Energy gap
- Cu2BaGeS4: 2.49 eV
- PbGeS3: 2.57 eV
- Cd12Ge17B8O58: 4.27 eV
- CeNiGe3: 0 eV
- RhGe4: 0 eV
- Ge2Sb2Te5: 0.5 eV